Laboratory data

composition & method & Néel temperature [K] \\
\hline
TbCu2Si2 (I4/mmm, ThCr2Si2 type) & experiment & 12 \\